Reported measurements

| composition | formation enthalpy [kJ/mol], measured |
|---|---|
| Sr(NO2)2 (298 K) | -750 |